| compound | heat of fusion [kJ/mol], experimental |
|---|---|
| Pu (epsilon) | 2.83 |